Experimental results

[measured] Si (acceptor, optical ionization energy, for Ga): defect level above the valence band = 0.071 eV
[measured] GaAs (acceptor, substitutional on Ga site, for Ag): defect level above the valence band = 0.24 eV
[measured] InP (donor, substitutional, for Cr): defect level above the valence band = 0.56 eV
[measured] ZnS (donor (0/+), substitutional on cation site, for Fe): defect level above the valence band = 2 eV